CaMgSi2O6 (diopside, congruent) was studied experimentally, and its melting point equals 1391 °C.
As measured, S (rhombic α, natural, melt at allotrope equilibrium) is found to have a melting point of 110.2 °C.